Reported measurements

## ZnSe (on increasing pressure)
Measured results
transition pressure: 139 kbar

## BN (hexagonal (α-BN), to sphalerite, threshold of direct conversion, approximate, 1873 K)
Measured results
transition pressure: 113 kbar

## NaCl (Fm-3m, B1 (NaCl type), to B2 (CsCl type), under shock compression, along [111], 1125 K)
Measured results
transition pressure: 231 kbar

## CeP (γ-Ce-like to α-Ce-like state, approximate)
Measured results
transition pressure: 100 kbar

## MnF2 (rutile, to orthorhombic rutile-related; approximate, 298 K)
Measured results
transition pressure: 15 kbar

## Ba (higher-pressure Ba transition, reverse on decreasing pressure, 298 K)
Measured results
transition pressure: 112 kbar

## Ce (Fm-3m, γ (fcc), to α (fcc, collapsed volume), approximate value, 298 K)
Measured results
transition pressure: 8 kbar

## I (molecular, to monatomic body-centred orthorhombic, approximate)
Measured results
transition pressure: 210 kbar

## CdS (approximate)
Measured results
transition pressure: 30 kbar

## Fe0.8Co0.2 (α, to ε phase, on up-stroke)
Measured results
transition pressure: 190 kbar

## GaAs (to metallic phase, increasing pressure, 298 K)
Measured results
transition pressure: 193 kbar

## Si (Fd-3m, diamond, to beta-tin structure, approximate value)
Measured results
transition pressure: 125 kbar